Table 2. Band gap of some solids
Material	Eg (eV)
NbBr5	2.0
Nb2SC	0
Li2Nd2Ti3O10	3.65
Nd2Sn2O7	3.5
Nd2Se3	1.6
NdSe	0